Measured properties

compound	diffusion prefactor D0 (experimental) [cm²/s]
U (polycrystal, beta, for Co, 965 to 1036 K)	0.015
Ag2SO4 (α, for Ag, 703 to 973 K)	2.4
Sc (polycrystal, for C, 1273 to 1573 K)	4.5
NaCl (for Sr)	0.0023